Measured properties

Ni0.635Fe0.298V0.067 (composition converted from weight percent, balance Fe) by measurement -> resistivity 90 μΩ cm